CdSc2S4 is known to have a forbidden gap of approximately 2.3 eV.

Y6Si2.5S14 possesses a forbidden gap of about 2.4 eV.